Band gap
- SbNbO4: 3.1 eV
- In2Ge2O7: 4.43 eV